Experimental results

composition, source, density [g/cm³]
TiCl3 (approximate), measured, 2.68
KAlSiO4 (kalsilite), measured, 2.59
"Ag5.94Pb13.74Sb20.84S48 (fizelyite, monoclinic, calculated from X-ray cell)", measured, 5.644
Gd (298 K), measured, 7.97
"FeS2 (Pa-3, pyrite, X-ray density)", measured, 5.013
AlN (theoretical (full) density), measured, 3.26
Se (one of several solid forms), measured, 4.79
"BiF3 (P-43m, α (gananite), from X-ray cell)", measured, 8.928
"Pd4Cu3Zn (bortnikovite, tetragonal, calculated from X-ray cell, natural mineral)", measured, 11.16
Ir (printed as specific gravity), measured, 22.42
SiAl2O2N2, measured, 3.1
"Cu2.19Ba6Mn0.81Sn4S16 (cubic, calculated from X-ray cell)", measured, 4.266
CaAl2O4 (printed as relative density), measured, 2.98
"Ni0.799Fe0.170Mo0.031 (79 wt% Ni, 5 wt% Mo supermalloy)", measured, 8.77
"CuBiS2 (Pnma, emplectite, X-ray density)", measured, 6.393
"Cs8Sn10O4S20(H2O)13 (monoclinic, calculated from X-ray cell)", measured, 3.377
Na6Mo5P2O23(H2O)14 (P212121), measured, 2.56
NaH2AsO4(H2O), measured, 2.5
Eu (bcc), measured, 5.22
Gd2(SO4)3, measured, 4.2
PbCrO4 (298 K), measured, 5.8
"LiAlO2 (P41212, γ, theoretical (X-ray) density)", measured, 2.61
Yb2O3 (cubic), measured, 9.204
"Cu2O (specific gravity, 293 K)", measured, 6